Reported measurements

In the laboratory, Ag0.782Pd0.218 (for Ag, 988 to 1215 K) shows a diffusion prefactor D0 of 0.043 cm²/s.